Values from experiment

KF (cubic, derived from single-crystal elastic constants, 298 K) was studied experimentally, and its bulk modulus equals 32 GPa.
NaF was studied experimentally, and its bulk modulus equals 49 GPa.